Experimental results

formula & method & thermal conductivity [W/(cm K)] \\
\hline
CdTe (300 K) & experiment & 0.07 \\
SiO2 (α-quartz, in the basal plane, 300 K) & experiment & 0.062 \\
ZnSnAs2 (F-43m, zincblende, disordered phase, 298 K) & experiment & 0.07 \\
Cd (polycrystal, 273.2 K) & experiment & 0.97 \\
TiC (sample density 4.77 g/cm3, 771.2 K) & experiment & 0.36 \\
LiF & experiment & 0.1 \\
TiO2 (P42/mnm, rutile, recommended value, 99.997% pure, in the basal plane, 70 K) & experiment & 0.25 \\
Nb (at least 99.9% pure, 12 K) & experiment & 2.4 \\
LaS (Fm-3m, ceramic, NaCl type, pressed and sintered powder, 303 K) & experiment & 0.28 \\
Pt0.6969Ir0.3031 (polycrystal, annealed) & experiment & 0.16 \\
BeO (ceramic, 98% pure, density 2.9 g/cm3, 673 K) & experiment & 0.7 \\
BeO (ceramic, 99% purity, 99% of theoretical density) & experiment & 3.1 \\
Cd (distorted hcp, 298 K) & experiment & 0.92 \\
Cu (273 K) & experiment & 4.2 \\
SiO2 (quartz, in the basal plane, 273 K) & experiment & 0.068 \\
SiC (β (cubic)) & experiment & 5 \\
Au (at least 99.9% pure, 6 K) & experiment & 24 \\
Th0.736U0.264O2 (solid solution, 336.2 K) & experiment & 0.052 \\
Na (293 K) & experiment & 1.4 \\
Ti (high-purity, 300 K) & experiment & 0.22 \\
Pt (200 K) & experiment & 0.75 \\
SiO2 (quartz, at 273 or 293 K, in the basal plane) & experiment & 0.074 \\
Bi2(SnO3)3 (ceramic, sample density 7.64 g/cm3, 408.3 K) & experiment & 0.024 \\
Bi2Te3 (conductivity 1000 S/cm, 298 K) & experiment & 0.02 \\
BeO (ceramic, ceramic of density 2.8 g/cm3, 573 K) & experiment & 0.84 \\
Ti0.01Mg0.73Fe0.33Al1.93O4 (Fd-3m, spinel, 300 K) & experiment & 0.064 \\
C (graphite, pyrolytic, perpendicular to layer planes, along c, 373.2 K) & experiment & 0.044 \\
GaN (300 K) & experiment & 1.7 \\
Ti (purity at least 99.9%, 5 K) & experiment & 0.072 \\
Pt (at least 99.9% pure, 1400 K) & experiment & 0.81 \\
AlSb (near-intrinsic, 300 K) & experiment & 0.62 \\
MgO (recommended values, 99.96% pure, 500 K) & experiment & 0.32 \\